Measured properties

composition, source, Poisson's ratio
YBa2Cu3O7 (nominal oxygen content), lab-measured, 0.26
"Si (v23, load [-110], transverse strain [001], along [-110])", lab-measured, 0.36
Lu2O3 (ceramic), lab-measured, 0.3
"KAl2(AlSi3O10)(OH)2 (muscovite, 298 K)", lab-measured, 0.24
"ZrO2 (ceramic, engineering ceramic)", lab-measured, 0.3
"MnO (isotropic aggregate average, 300 K)", lab-measured, 0.301
"Be (polycrystal, I-70 grade)", lab-measured, 0.025
"Si3N4 (amorphous, film)", lab-measured, 0.28
Al2O3 (corundum), lab-measured, 0.25
"Mo (Im-3m, bcc)", lab-measured, 0.29
"Pt60Ni15P25 (amorphous, 298 K)", lab-measured, 0.421
"MgSiO3 (R-3, akimotoite)", lab-measured, 0.24
"Zr0.83Ce0.17O2 (P42/nmc, ceramic, tetragonal, 99.9% dense, nominal composition)", lab-measured, 0.322
"SiO2 (amorphous, fused silica, 298 K)", lab-measured, 0.18
Zn (isotropic), lab-measured, 0.249
Ca5(PO4)3OH (hydroxyapatite), lab-measured, 0.27